Ca3Si2O7(H2O)2 (tobermorite, poorly crystallized, surface enthalpy, area by water vapor adsorption) by measurement -> mean surface energy 0.386 J/m²
Al2O3 (α, approximate value, 2123 K) by measurement -> mean surface energy 0.9 J/m²
Fe (Im-3m, polycrystal, bcc) by measurement -> mean surface energy 2.36 J/m²
Fe (polycrystal, γ) by measurement -> mean surface energy 2.1 J/m²
Fe (in argon, 1733 K) by measurement -> mean surface energy 1.91 J/m²
Cu (in Cu vapour) by measurement -> mean surface energy 1.65 J/m²
Cr (in vacuum, 1823 K) by measurement -> mean surface energy 2.2 J/m²
Pt (crystal-vapor, generally at elevated temperature) by measurement -> mean surface energy 3 J/m²
Au (surface tension, printed in dyn/cm) by measurement -> mean surface energy 1.51 J/m²
Ag (solid-vapour, near melting point) by measurement -> mean surface energy 1.14 J/m²
Cu (at high temperature) by measurement -> mean surface energy 1.65 J/m²
MgO(Al2O3)1.21 (spinel, surface enthalpy) by measurement -> mean surface energy 1.17 J/m²
Fe (solid, in vacuo or inert atmosphere, 1723 K) by measurement -> mean surface energy 2.3 J/m²
Be (P63/mmc, hcp) by measurement -> mean surface energy 1 J/m²
Ni (crystal-vapor) by measurement -> mean surface energy 2.28 J/m²
Cu (average over orientations, solid-vapour, 1273 K) by measurement -> mean surface energy 1.65 J/m²